Values from experiment

Experiments find that BN (F-43m, cubic (zincblende), indirect) has a band gap of 6.0 eV.
Experiment gives Cd0.017Zn0.983O (film, PLD film on (0001) sapphire) a band gap of 3.18 eV.
Experiment gives CuGaS2 (chalcopyrite, direct, 298 K) a band gap of 2.43 eV.
Experiment gives BaTaO2N (perovskite) a band gap of 1.9 eV.
Experiments find that SnTe (Fm-3m, NaCl type, p-type, 300 K) has a band gap of 0.18 eV.
Experiment gives Ga0.52In0.48P (film, partially CuPt-ordered epilayer on GaAs(001), 7° offcut to [111]A, photoluminescence excitation, 5 K) a band gap of 2.01 eV.
Experiment gives Na8Pb2(Ge2S6)2 (monoclinic) a band gap of 2.43 eV.
Experiments find that HfO2 (film, polycrystalline, mainly monoclinic with some tetragonal and orthorhombic, Hf:O 1:1.94 by RBS, XPS O 1s energy loss) has a band gap of 5.57 eV.
Experiments find that BaTiO3 (undoped) has a band gap of 3.2 eV.
Experiment gives CsI (Tl-doped phosphor) a band gap of 6.2 eV.
Experiments find that CdSnAs2 (direct, absorption, 77 K) has a band gap of 0.28 eV.
Experiment gives Ag2BaGeS4 (tetragonal) a band gap of 2.12 eV.
Experiment gives Cd3P2 (bulk, macroscopic crystal) a band gap of 0.5 eV.
Experiments find that Cu2ZnSiS4 (orthorhombic) has a band gap of 3.25 eV.
Experiment gives CuInSe2 (film, direct, about 1 um film on GaAs, partly polycrystalline) a band gap of 1.02 eV.
Experiment gives K4Nb6O17 (layered photocatalyst loaded with small amounts of NiO) a band gap of 3.3 eV.
Experiments find that NiO has a band gap of 3.7 eV.
Experiments find that C (Fd-3m, diamond, low temperature) has a band gap of 5.49 eV.
Experiment gives InP (F-43m, zincblende, direct, zero-pressure value of fit to pressure data, absorption and luminescence, 298 K) a band gap of 1.37 eV.
Experiments find that Tl2SiS3 has a band gap of 2.6 eV.
Experiment gives ZnSiAs2 (I-42d, chalcopyrite) a band gap of 1.6 eV.
Experiments find that Al0.15Ga0.85As has a band gap of 1.6 eV.
Experiments find that SmS (Fm-3m, cubic, 4f to conduction band) has a band gap of 0.24 eV.
Experiments find that SiC (R3m, 15R, exciton energy gap, binding energy not added, 300 K) has a band gap of 2.95 eV.